By experiment, one obtains for As (gray, 298 K) a density of 5.75 g/cm³.

By experiment, one obtains for Hg (solid, solid just below melting point, approximate, 234 K) a density of 14.2 g/cm³.

Measurements on Mg2CO3(OH)2(H2O)3 yield a density of 2.02 g/cm³.

Measurements on CrCl2 (298 K) yield a density of 2.88 g/cm³.

Measurements on YbB6 yield a density of 5.54 g/cm³.

By experiment, one obtains for C (graphite, highly ordered pyrolytic graphite) a density of 2.26 g/cm³.

Measurements on MgCrO4(H2O)7 (orthorhombic) yield a density of 1.695 g/cm³.

By experiment, one obtains for KI (Tl-doped scintillator) a density of 3.13 g/cm³.